Pd3Ag2S is metallic, so its energy gap is 0 eV. PdMn has no energy gap: it is a metal.